## KrF2(SbF5)2 (approximate)
Experimental results
melting point: 50 °C

## ZnCl2
Experimental results
melting point: 318 °C

## CaCl2
Experimental results
melting point: 778 °C

## CuCl
Experimental results
melting point: 419 °C

## ZnSe (F-43m, zinc blende)
Experimental results
melting point: 1515 °C

## CuFeSe2
Experimental results
melting point: 574 °C

## CaMgSi2O6 (diopside, congruent)
Experimental results
melting point: 1392 °C

## CsMn4Cl9
Experimental results
melting point: 537 °C